{"formula": "Mg0.5Ni0.5Fe2O4 (polycrystal, spinel, 293 K)", "source": "experimental", "saturation magnetisation [T]": 0.151}
{"formula": "MgFe2O4 (Fd-3m, ceramic, spinel, quenched from 1570 K, extrapolated to 0 K, 0 K)", "source": "experimental", "saturation magnetisation [T]": 0.3807}
{"formula": "Fe (99.9% purity, 300 K)", "source": "experimental", "saturation magnetisation [T]": 2.16}
{"formula": "Gd1.42Y1.53Pb0.05Fe4.03Mn0.28Ga0.68O12 (film, (110) epitaxial garnet film)", "source": "experimental", "saturation magnetisation [T]": 0.0141}
{"formula": "Fe0.65Co0.35 (saturation induction, 35% Co alloy, 298 K)", "source": "experimental", "saturation magnetisation [T]": 2.45}
{"formula": "Y2Co17 (hexagonal, 298 K)", "source": "experimental", "saturation magnetisation [T]": 1.26}
{"formula": "Mg0.5Cu0.5Fe2O4", "source": "experimental", "saturation magnetisation [T]": 0.166}
{"formula": "Fe (saturation induction, 99.9% pure)", "source": "experimental", "saturation magnetisation [T]": 2.16}
{"formula": "Lu2Co17 (298 K)", "source": "experimental", "saturation magnetisation [T]": 1.27}
{"formula": "Ni0.55Zn0.55Fe1.9O4 (Fd-3m, ceramic, spinel, at 10 kOe, 1.86% porosity)", "source": "experimental", "saturation magnetisation [T]": 0.454}
{"formula": "Y3Fe5O12 (Ia-3d, garnet)", "source": "experimental", "saturation magnetisation [T]": 0.178}
{"formula": "Fe4N (approximate)", "source": "experimental", "saturation magnetisation [T]": 1.9}
{"formula": "BaNi2Fe16O27 (P63/mmc, W-type hexaferrite)", "source": "experimental", "saturation magnetisation [T]": 0.415}
{"formula": "EuO (extrapolated to 0 K, 0 K)", "source": "experimental", "saturation magnetisation [T]": 2.36}
{"formula": "Gd0.07Co0.93 (amorphous, film, evaporated film, 298 K)", "source": "experimental", "saturation magnetisation [T]": 0.789}
{"formula": "Co1.02Fe1.98O4 (Fd-3m, ceramic, spinel, annealed 24 h at 600 C, water quenched)", "source": "experimental", "saturation magnetisation [T]": 0.553}
{"formula": "Eu2Er1Ga0.7Fe4.3O12 (Ia-3d, garnet, platelet from {211} facet sector)", "source": "experimental", "saturation magnetisation [T]": 0.0247}
{"formula": "CuFe2O4 (film, cubic spinel, as-sputtered in 15 mTorr Ar, nanocrystalline, along in-plane, 298 K)", "source": "experimental", "saturation magnetisation [T]": 0.31}
{"formula": "Gd3Fe5O12 (garnet, 293 K)", "source": "experimental", "saturation magnetisation [T]": 0.0176}
{"formula": "SrFe12O19", "source": "experimental", "saturation magnetisation [T]": 0.515}
{"formula": "Co (298 K)", "source": "experimental", "saturation magnetisation [T]": 1.82}
{"formula": "Fe0.532Ni0.468 (composition converted from nominal wt% Ni)", "source": "experimental", "saturation magnetisation [T]": 1.55}
{"formula": "Tb2.5Er0.5Fe5O12 (Ia-3d, garnet)", "source": "experimental", "saturation magnetisation [T]": 0.0241}
{"formula": "Pr2Fe14C (powder, 300 K)", "source": "experimental", "saturation magnetisation [T]": 1.27}
{"formula": "Fe0.966Si0.034", "source": "experimental", "saturation magnetisation [T]": 2.09}
{"formula": "Fe3O4 (298 K)", "source": "experimental", "saturation magnetisation [T]": 0.609}
{"formula": "Mn1.8Fe1.2O4 (195 K)", "source": "experimental", "saturation magnetisation [T]": 0.246}
{"formula": "Ni0.692Fe0.239Co0.069 (70Ni-23Fe-7Co by weight)", "source": "experimental", "saturation magnetisation [T]": 1.25}
{"formula": "Sm3Fe5O12 (Ia-3d, garnet, 298 K)", "source": "experimental", "saturation magnetisation [T]": 0.1675}
{"formula": "Ba2Co2Fe12O22 (hexagonal ferrite, 0 K)", "source": "experimental", "saturation magnetisation [T]": 0.256}
{"formula": "FePd (P4/mmm, L1_0)", "source": "experimental", "saturation magnetisation [T]": 1.38}
{"formula": "Fe58Co7Ni7Zr8B20 (amorphous)", "source": "experimental", "saturation magnetisation [T]": 0.98}